Reported measurements

| formula | bulk plasmon energy [eV], experimental |
|---|---|
| Al (film, 258 nm foil, 20 keV electrons, zero scattering angle) | 14.8 |
| InAs | 13.8 |
| PbSe | 15 |
| Yb2O3 (film, oxide formed on Yb surface, 1000 eV primary energy) | 15 |
| V | 22 |
| YH2 | 15.3 |
| C (Bernal graphite, pi plasmon, long wavelength) | 7 |
| Ca3Si4 (film, 30 nm Ca deposited on Si(111) at 500 °C, 298 K) | 14.8 |
| Al | 15.8 |
| MgO | 22.6 |
| Yb | 9.7 |
| YBa2Cu3O7 (valence band plasmon, q = 0.1 1/A, in the basal plane, 298 K) | 25.5 |
| C (Fd-3m, diamond) | 34 |
| ZrH1.6 | 18.1 |
| SN (approximate, polymeric (SN)x, along perpendicular to polymer axis) | 1.5 |
| InSb (loss from In 3d3/2 line) | 13.3 |
| K | 3.72 |
| Na | 5.71 |
| Ag (plasmon coupled with d-band interband transitions, epsilon1 = 0) | 3.8 |
| LaB6 ((001) face, screened conduction-electron plasmon, from optical data) | 2 |
| YBa2Cu3O6.4 (approximate value, oxygen content from O-K edge (±0.1), in the basal plane) | 25.6 |
| TbH2 | 15.6 |
| SnO2 | 20 |
| C76 (fullerene solid, pi+sigma plasmon) | 24.8 |
| Ag | 3.78 |
| TiN0.8 | 23 |